SmFe10.5V1.5 (I4/mmm, ThMn12 type) by measurement -> unit cell a = 8.533 Å, c = 4.774 Å
TiTe2 (monolayer, 1T, MBE film on bilayer graphene/SiC(0001)) by measurement -> unit cell a = 3.78 Å
Ca(Nd0.5Ta0.5)O3 (perovskite, monoclinic) by measurement -> unit cell a = 4.05 Å, b = 4.05 Å, c = 4.05 Å
W0.64N (P63, film, δ_H^III) by measurement -> unit cell a = 2.87 Å, c = 11 Å
KAl2(AlSi3O10)(OH)2 (muscovite) by measurement -> unit cell a = 5.19 Å, b = 9 Å, c = 20.1 Å
Ba8.00Ga8.19Al7.57Sn30.2 (I-43m, 4.5e+19 carriers per cm³, type-VIII clathrate, n-type, 300 K) by measurement -> unit cell a = 11.639 Å
LiGa (cubic) by measurement -> unit cell a = 6.202 Å
Na2PdS2 (orthorhombic) by measurement -> unit cell a = 3.539 Å, b = 10.411 Å, c = 10.886 Å
Au0.933In0.067 (powder, quenched solid solution, annealed powder, 288.2 K) by measurement -> unit cell a = 4.096 Å
SiP2O7 (cubic) by measurement -> unit cell a = 7.475 Å
Tb5Si2Ge2 (monoclinic, P112_1/a setting, unique axis c) by measurement -> unit cell a = 7.509 Å, b = 14.653 Å, c = 7.715 Å
K2SeO4 (298 K) by measurement -> unit cell a = 7.7 Å, b = 6 Å, c = 10.5 Å
SiO2 (β-quartz, 863 K) by measurement -> unit cell a = 4.998 Å, c = 5.46 Å
Os2Si3 (orthorhombic, Pbcn setting) by measurement -> unit cell a = 11.124 Å, b = 8.932 Å, c = 5.57 Å
AlSeI (monoclinic) by measurement -> unit cell a = 18.11 Å, b = 12.87 Å, c = 19.97 Å
Sr0.5U0.5F3 (DO6, small cell, a smaller by sqrt(3)) by measurement -> unit cell a = 4.11 Å, c = 7.3 Å